Reported measurements

compound	heat capacity (experimental) [J/(mol K)]
Mg2SiO4 (wadsleyite, 300 K)	114.14
Fe3Se4 (γ, 298 K)	220.1
NaBr (Fm-3m)	51.92
SiC (ceramic, commercial dense grade, nil apparent porosity)	26.8
NiSO4(H2O)6	328
Gd (298 K)	37.12
Sb2O3 (298 K)	101
TiO2 (Pbca, brookite, 292 to 322 K)	53.7
Lu (298 K)	27.03
MgSO4 (298.15 K)	98
SiO2 (amorphous, fused silica, 273 K)	41.67
Y2O3 (cubic)	99
Si3N4 (α)	98
Au (room temperature or 0-100 C mean)	25.7
CuI (298 K)	53.4
MgI2 (298.15 K)	74.85
P (yellow, 280 to 303 K)	24.6
RbF (298 K)	50.67
BaO	47.78
Mg (293 K)	24.6
Ta (bcc, 298 K)	25.7
Bi (mean over 0 to 100 C, 273 to 373 K)	26
KI (298 K)	52.93
Fe (α, 298.15 K)	25
Na2Mo2O7 (298 K)	217.15
Sb (solid III, 298 K)	25.23
ZrSi2 (298 K)	64.4
Nb (298.15 K)	24.91
SiO2 (amorphous, fused silica, Corning 7940, 298 K)	44.4
Si3N4	99.68
Ir (fcc, 273 K)	24.7
As (291 K)	24.5